Laboratory data

GaP (F-43m, at 660 nm, zincblende, r41, clamped) | measured | Pockels coefficient -0.98 pm/V